{"formula": "BaCl2 (P-62m, hexagonal)", "source": "lab-measured", "unit cell": "a = 8.113 Å, c = 4.675 Å"}
{"formula": "TiFeSi (oI36)", "source": "lab-measured", "unit cell": "a = 6.997 Å, b = 10.83 Å, c = 6.287 Å"}
{"formula": "GaAs", "source": "lab-measured", "unit cell": "a = 5.646 Å"}
{"formula": "SiC (P63mc, 10H)", "source": "lab-measured", "unit cell": "a = 3.073 Å, c = 25.133 Å"}
{"formula": "In14Sn5S26 (monoclinic, high-temperature form)", "source": "lab-measured", "unit cell": "a = 37.917 Å, b = 13.758 Å, c = 3.843 Å"}
{"formula": "Sr0.88Ca0.12(Li0.22Nb0.66Ti0.12)O3 (ceramic, cubic perovskite)", "source": "lab-measured", "unit cell": "a = 3.985 Å"}
{"formula": "Ca2(BN2)F (orthorhombic)", "source": "lab-measured", "unit cell": "a = 9.182 Å, b = 3.649 Å, c = 9.966 Å"}
{"formula": "ZrW2O8 (cubic, 200 K)", "source": "lab-measured", "unit cell": "a = 9.164 Å"}
{"formula": "NiSe (P63/mmc, NiAs type)", "source": "lab-measured", "unit cell": "a = 3.7 Å, c = 5.3 Å"}
{"formula": "PbSe (cubic)", "source": "lab-measured", "unit cell": "a = 6.117 Å"}
{"formula": "Bi3TiNbO9", "source": "lab-measured", "unit cell": "a = 5.431 Å, b = 5.389 Å, c = 25.05 Å"}
{"formula": "MnF2 (P42/mnm, powder, rutile, 298 K)", "source": "lab-measured", "unit cell": "c = 3.311 Å"}
{"formula": "NpF6 (orthorhombic Pnma)", "source": "lab-measured", "unit cell": "a = 9.91 Å, b = 8.97 Å, c = 5.21 Å"}
{"formula": "La (β, cF4, phase stable above 340 C)", "source": "lab-measured", "unit cell": "a = 5.304 Å"}
{"formula": "NiPdF6 (R-3, LiSbF6 type)", "source": "lab-measured", "unit cell": "a = 4.93 Å, c = 13.7 Å"}
{"formula": "Gd2Ni7 (R-3m, powder, Gd2Co7 type)", "source": "lab-measured", "unit cell": "a = 4.953 Å, c = 36.41 Å"}
{"formula": "SrCoO3 (Pm-3m, cubic perovskite)", "source": "lab-measured", "unit cell": "a = 3.855 Å"}
{"formula": "K2CuF4 (I4/mmm, K2MgF4 type)", "source": "lab-measured", "unit cell": "a = 4.155 Å, c = 12.74 Å"}
{"formula": "AuCd (orthorhombic)", "source": "lab-measured", "unit cell": "a = 3.144 Å, b = 4.851 Å, c = 4.745 Å"}
{"formula": "Na2Zr(PO4)(CO3)(OH)(H2O)2 (voggite, I2/m setting)", "source": "lab-measured", "unit cell": "a = 12.251 Å, b = 6.557 Å, c = 11.755 Å"}
{"formula": "Ba1.6PBr0.2 (I-43d, anti-Th3P4 type)", "source": "lab-measured", "unit cell": "a = 9.8 Å"}
{"formula": "NaAlSi3O8 (low albite)", "source": "lab-measured", "unit cell": "a = 8.142 Å, b = 12.785 Å, c = 7.159 Å"}
{"formula": "PbFe2O4 (P213)", "source": "lab-measured", "unit cell": "a = 7.83 Å"}
{"formula": "CoCr2O4 (Fd-3m, spinel)", "source": "lab-measured", "unit cell": "a = 8.33 Å"}
{"formula": "PbMg2 (cubic)", "source": "lab-measured", "unit cell": "a = 6.85 Å"}
{"formula": "Zr4Os2N (Fd-3m, eta (filled Ti2Ni type))", "source": "lab-measured", "unit cell": "a = 12.37 Å"}
{"formula": "BaFe12O19 (P63/mmc, magnetoplumbite, along a)", "source": "lab-measured", "unit cell": "a = 5.888 Å"}
{"formula": "Al2(MoO4)3 (monoclinic, 298 K)", "source": "lab-measured", "unit cell": "a = 15.368 Å, b = 9.034 Å, c = 17.864 Å"}
{"formula": "YBa2Cu3O7 (orthorhombic 123)", "source": "lab-measured", "unit cell": "a = 3.82 Å, b = 3.89 Å, c = 11.68 Å"}
{"formula": "SrTiO3 (film substrate)", "source": "lab-measured", "unit cell": "a = 3.91 Å"}
{"formula": "BaAl2Si2O8 (celsian)", "source": "lab-measured", "unit cell": "a = 8.627 Å, b = 13.045 Å"}
{"formula": "BaH2 (orthorhombic)", "source": "lab-measured", "unit cell": "a = 6.788 Å, b = 7.829 Å, c = 4.167 Å"}